Laboratory data

Experiment gives Al (lattice part, limit T near 0 K, as -dlnTheta0/dlnV) a Grüneisen parameter of 2.6.
Experiment gives LiF a Grüneisen parameter of 1.6.
Experiments find that U has a Grüneisen parameter of 2.1.
Experiment gives Na a Grüneisen parameter of 1.3.
Experiments find that Pb (standard conditions) has a Grüneisen parameter of 2.5.
Experiment gives SrF2 (Fm-3m, fluorite) a Grüneisen parameter of 1.6.
Experiment gives NaCl a Grüneisen parameter of 1.6.
Experiment gives Cu (standard conditions) a Grüneisen parameter of 2.
Experiments find that O2 (C2/m, α, 8 K) has a Grüneisen parameter of 5.1.
Experiments find that CdS (298 K) has a Grüneisen parameter of 0.61.
Experiment gives AgCl a Grüneisen parameter of 2.1.
Experiments find that CdTe (high-temperature value) has a Grüneisen parameter of 0.52.